Measured properties

Measurements on AlSb yield a melting point of 1060 °C. By experiment, one obtains for VN a melting point of 2350 °C. By experiment, one obtains for Mg2P2O7 a melting point of 1380 °C. Measurements on Na2Si2O5 yield a melting point of 884 °C. Measurements on ZnTe (under 0.64 atm vapour pressure) yield a melting point of 1295 °C. By experiment, one obtains for NbB2 (approximate) a melting point of 3000 °C. By experiment, one obtains for Zn(ClO4)2(H2O)6 a melting point of 106 °C. By experiment, one obtains for TaC a melting point of 3860 °C.